Laboratory data

BC3 (polycrystal, cubic (c-BC3), nanocrystalline, high-pressure synthesised, zero-pressure value) | experimental | unit cell a = 3.589 Å
Tb2Co3Ga9 (Y2Co3Ga9 type) | experimental | unit cell a = 12.762 Å, b = 7.369 Å, c = 9.434 Å